Reported measurements

[measured] WO2 (monoclinic, 298 K): standard entropy = 12.08 cal/(mol K)
[measured] Ho2O3 (C, Mn2O3 type, 298 K): standard entropy = 37.8 cal/(mol K)
[measured] K2CO3 (298 K): standard entropy = 35.7 cal/(mol K)
[measured] Ni7Si13 (298 K): standard entropy = 105.11 cal/(mol K)
[measured] B2S3 (298 K): standard entropy = 22 cal/(mol K)
[measured] Be (298 K): standard entropy = 2.26 cal/(mol K)
[measured] Sr2SiO4 (298 K): standard entropy = 36 cal/(mol K)
[measured] As4S4 (realgar, 298 K): standard entropy = 58.68 cal/(mol K)
[measured] NaBr (298 K): standard entropy = 20 cal/(mol K)
[measured] Na (298.16 K): standard entropy = 12.48 cal/(mol K)
[measured] FeSi2.33 (α-lebauite, 298 K): standard entropy = 16.58 cal/(mol K)
[measured] SiO2 (quartz, 298 K): standard entropy = 10.1 cal/(mol K)
[measured] Re2O7 (298 K): standard entropy = 49.5 cal/(mol K)
[measured] UO2 (integrated heat capacity, Debye extrapolation below 15 K, 298 K): standard entropy = 18.63 cal/(mol K)
[measured] Tl2Se (298 K): standard entropy = 43.05 cal/(mol K)
[measured] U3O8 (α, 298 K): standard entropy = 67.53 cal/(mol K)
[measured] CuSO4(H2O)3 (298 K): standard entropy = 53.8 cal/(mol K)
[measured] Ag (298 K): standard entropy = 10.25 cal/(mol K)
[measured] Y (SOL-A, 298 K): standard entropy = 10.62 cal/(mol K)
[measured] TaC (Fm-3m, NaCl type, 298 K): standard entropy = 10.13 cal/(mol K)
[measured] HgO (298 K): standard entropy = 17.5 cal/(mol K)
[measured] CdF2 (Fm-3m, CaF2 type, 298 K): standard entropy = 20 cal/(mol K)
[measured] AgNO3 (II, 298 K): standard entropy = 33.68 cal/(mol K)
[measured] FeCr2O4 (Fd-3m, chromite, 298.15 K): standard entropy = 34.9 cal/(mol K)